Nb2Ru3 is metallic, so its band gap is 0 eV.

It takes 2.75 eV to lift an electron across the band gap of Bi2GaNbO7.